Reported measurements

When Nd (hexagonal, 300 K) is measured, the resistivity is 64 μΩ cm.

Researchers measured Nd (residual resistivity subtracted, 150 K) and found that its resistivity is 38 μΩ cm.

When Bi2.14Sr1.77Ca0.92Cu2O8 (along b, 250 K) is measured, the resistivity is 410 μΩ cm.

When Mo (polycrystal, soft-annealed, 2273 K) is measured, the resistivity is 60 μΩ cm.

When Mg (polycrystal, 100 K) is measured, the resistivity is 0.91 μΩ cm.

When Sc (hexagonal, 298 K) is measured, the resistivity is 51 μΩ cm.

When Pt (film, 60 nm epitaxial film on KTaO3 (111), MOCVD) is measured, the resistivity is 12 μΩ cm.

Researchers measured Mo0.66Re0.34 (1473 K) and found that its resistivity is 72 μΩ cm.

When Sb (291 K) is measured, the resistivity is 40 μΩ cm.

When Ni0.588Pt0.412 (disordered solid solution, approximate maximum) is measured, the resistivity is 42 μΩ cm.

When Cu0.879Au0.121 (70 wt% Cu, 273 K) is measured, the resistivity is 7.1 μΩ cm.

When Pb (solid at melting point, 600.5 K) is measured, the resistivity is 49 μΩ cm.